Measured properties

Task: give the experimental result for P4Se3 (γ).
Answer: heat of fusion 2.8 kJ/mol

Q: What heat of fusion has been measured for Au (fcc)?
A: 13 kJ/mol.

Task: give the experimental result for Nb2O5.
Answer: heat of fusion 104 kJ/mol

Q: What heat of fusion has been measured for TlBr?
A: 16 kJ/mol.

Q: What heat of fusion has been measured for Se (metallic)?
A: 6.3 kJ/mol.

Task: give the experimental result for FeS (γ).
Answer: heat of fusion 32 kJ/mol

Q: What heat of fusion has been measured for Fe?
A: 15 kJ/mol.

Q: What heat of fusion has been measured for Ba (bcc)?
A: 7.8 kJ/mol.